Experimental results

Experiment gives In2O3 (film, Sn-doped (ITO), sputtered, as-deposited, Hall) an electron mobility of 47 cm²/(V s).
Experiment gives AlN (film, n-type, Si-doped heteroepilayer on SiC, maximum, 240 K) an electron mobility of 285 cm²/(V s).
Experiment gives GaP (film, n-type, LPE layer grown with excess Ga2O3 (O-doped), Hall, 1000 K) an electron mobility of 12.5 cm²/(V s).
Experiments find that GaAs (dopant concentration 1e16 cm-3, drift, 300 K) has an electron mobility of 7000 cm²/(V s).
Experiments find that GaAs (approximate, low-field, 298 K) has an electron mobility of 8000 cm²/(V s).
Experiment gives AgInSe2 (8e+11 carriers per cm³, n-type, annealed under maximum Se pressure) an electron mobility of 750 cm²/(V s).
Experiment gives Ga0.5In0.5P (1e+18 carriers per cm³, n-type, Se-doped, 300 K) an electron mobility of 700 cm²/(V s).
Experiments find that CdS (film, 4.1e+16 carriers per cm³, n-type, polycrystalline film, Hall, 298 K) has an electron mobility of 46 cm²/(V s).
Experiment gives Si (intrinsic (lattice) mobility, drift, 298 K) an electron mobility of 1360 cm²/(V s).
Experiments find that In2O3 (film, 1.8e+20 carriers per cm³, H-doped, 240 nm sputtered film, post-annealed at 200 C) has an electron mobility of 130 cm²/(V s).
Experiment gives HgS (natural crystal, maximum value, along c, 300 K) an electron mobility of 30 cm²/(V s).
Experiment gives Ga2O3 (C2/m, β, undoped, 85 K) an electron mobility of 886 cm²/(V s).
Experiment gives InI an electron mobility of 250 cm²/(V s).
Experiment gives Si (Hall, 600 K) an electron mobility of 200 cm²/(V s).
Experiment gives GaSb (film, 2e+18 carriers per cm³, Se-doped n-type, apparent carrier density, multi-valley conduction, Hall, 295 K) an electron mobility of 850 cm²/(V s).
Experiment gives Si (film, maximum achieved, sputter epitaxy film, Hall) an electron mobility of 1000 cm²/(V s).